[measured] LiIO3: Young's modulus = 55 GPa
[measured] GaP (F-43m, zincblende): Young's modulus = 103 GPa
[measured] Fe (Im-3m, α, along [111]): Young's modulus = 270 GPa
[measured] Fe (bcc, average): Young's modulus = 200 GPa
[measured] Mn (298 K): Young's modulus = 201.6 GPa
[measured] Ti (α, close-packed hexagonal): Young's modulus = 106 GPa
[measured] Sn (polycrystal): Young's modulus = 45.5 GPa
[measured] Cu (isotropic, typical value, 298 K): Young's modulus = 124 GPa
[measured] Sm: Young's modulus = 50 GPa
[measured] MoO3 (thin flake, from compression rippling, along a): Young's modulus = 44 GPa
[measured] Bi (rhombohedral): Young's modulus = 34.1 GPa
[measured] Al23O27N5 (ceramic, AlON): Young's modulus = 334 GPa
[measured] Si3N4 (amorphous, film, LPCVD): Young's modulus = 208 GPa
[measured] BeO (ceramic, sintered): Young's modulus = 315 GPa
[measured] Al (approximate): Young's modulus = 75.5 GPa
[measured] SrZrO3 (ceramic, perovskite, pressureless sintered): Young's modulus = 169.5 GPa
[measured] Cd (polycrystal, random orientation): Young's modulus = 50.01 GPa
[measured] Zr2SnC (polycrystal): Young's modulus = 178 GPa
[measured] Fe0.957Co0.043 (minor C, Si, Mn, 0.27% Ni impurities, 298 K): Young's modulus = 225.55 GPa
[measured] Ir (293 K): Young's modulus = 538 GPa
[measured] C (diamond): Young's modulus = 1143 GPa
[measured] Ag (fcc): Young's modulus = 83 GPa
[measured] Mg (polycrystal, commercial purity, as cast): Young's modulus = 45 GPa
[measured] TiB2 (ceramic, 6.0 um grains, density 4.56 g/cm3, 0.16 wt% Ni): Young's modulus = 537 GPa
[measured] Cr2AlC (polycrystal, sintered, density 4.94 g/cm3, parallel to compaction direction): Young's modulus = 282 GPa
[measured] Tl: Young's modulus = 6.9 GPa
[measured] Al (bulk): Young's modulus = 70 GPa
[measured] CoFe2O4: Young's modulus = 141.6 GPa
[measured] CeO2 (polycrystal, fluorite, 298 K): Young's modulus = 249 GPa
[measured] SiO2 (amorphous, glass): Young's modulus = 73 GPa
[measured] Be3Al2Si6O18 (beryl, along c): Young's modulus = 205.9 GPa
[measured] Ti2AlN (MAX phase, hexagonal): Young's modulus = 286 GPa